Experimental results

According to lab measurements, Cu (fcc, heat of atomization) has a cohesive energy of 339 kJ/mol.
In the laboratory, Pt (Fm-3m, fcc, heat of sublimation) shows a cohesive energy of 565 kJ/mol.
According to lab measurements, Li (enthalpy of atomisation at 298 K, 298 K) has a cohesive energy of 159 kJ/mol.
In the laboratory, Cu (standard enthalpy of atomisation at 298.15 K, 298 K) shows a cohesive energy of 338 kJ/mol.
According to lab measurements, Cu (standard enthalpy of atomization at 25 C, most stable form, 298 K) has a cohesive energy of 341 kJ/mol.
In the laboratory, Cu (Fm-3m, fcc, heat of sublimation at 298 K, 298 K) shows a cohesive energy of 338 kJ/mol.
In the laboratory, Cu (sublimation enthalpy, standard state) shows a cohesive energy of 339 kJ/mol.
In the laboratory, K (Im-3m, bcc, enthalpy of formation of monatomic gas) shows a cohesive energy of 90 kJ/mol.